{"formula": "Ca12Al14O33 (congruent)", "source": "experimental", "melting point [°C]": 1392}
{"formula": "K2SO4 (powder, α, hexagonal, thin powder layer in vacuum)", "source": "experimental", "melting point [°C]": 1090}
{"formula": "Ba", "source": "experimental", "melting point [°C]": 735}
{"formula": "Ca(ClO)2(H2O)3", "source": "experimental", "melting point [°C]": 86}